[experimental] FeOOH (lepidocrocite, second of two listed sextets, for Fe, 4.2 K): hyperfine field = 44 T
[experimental] Fe0.824Mn0.176 (hcp, extrapolated to 0 K, cold rolled, for Fe, 0 K): hyperfine field = 1.6 T
[experimental] BaFe12O19 (P63/mmc, polycrystal, magnetoplumbite, 12k octahedral site, for Fe, 298 K): hyperfine field = 41.1 T
[experimental] LaFeAsO (polycrystal, saturation field, extrapolated to 0 K, for Fe): hyperfine field = 4.86 T
[experimental] Tb3Fe27Cr2 (average over Fe sites, for Fe, 4.2 K): hyperfine field = 26.8 T
[experimental] FeF3 (low-temperature saturated value, for Fe): hyperfine field = 62.2 T
[experimental] Fe2.34Mg0.49O4 (powder, maghemite, octahedral B site, for Fe, 20 K): hyperfine field = 52.5 T
[experimental] FeGe (powder, hexagonal, for Fe, 295 K): hyperfine field = 11.8 T
[experimental] Fe (for Fe, 0 K): hyperfine field = 33.9 T
[experimental] BaFe11.5Mn0.5O19 (powder, hexaferrite, 2a site, for Fe, 300 K): hyperfine field = 49.9 T
[experimental] Gd2Fe14C (8j1 site, for Fe, 4.2 K): hyperfine field = 32.3 T
[experimental] EuS (for Eu): hyperfine field = 32.99 T